{"formula": "KI (cubic, 270 K)", "source": "measured", "heat capacity [J/(mol K)]": 52}
{"formula": "Fe2SiO4 (Pnma, olivine, 298 K)", "source": "measured", "heat capacity [J/(mol K)]": 133.4}
{"formula": "V2O3 (298.15 K)", "source": "measured", "heat capacity [J/(mol K)]": 105}
{"formula": "CaTiO3 (298 K)", "source": "measured", "heat capacity [J/(mol K)]": 97.69}
{"formula": "Ta (Im-3m, bcc, 293 K)", "source": "measured", "heat capacity [J/(mol K)]": 25.7}
{"formula": "Be (I-70 grade)", "source": "measured", "heat capacity [J/(mol K)]": 17.3}
{"formula": "CaH2 (298 K)", "source": "measured", "heat capacity [J/(mol K)]": 41}
{"formula": "Y3Al5O12", "source": "measured", "heat capacity [J/(mol K)]": 350}
{"formula": "Li (298 K)", "source": "measured", "heat capacity [J/(mol K)]": 24.62}
{"formula": "V (bcc, 273 to 373 K)", "source": "measured", "heat capacity [J/(mol K)]": 24.5}
{"formula": "SiO2 (amorphous)", "source": "measured", "heat capacity [J/(mol K)]": 42.9}
{"formula": "Pb (rounded mean value near room temperature, 298 K)", "source": "measured", "heat capacity [J/(mol K)]": 24.9}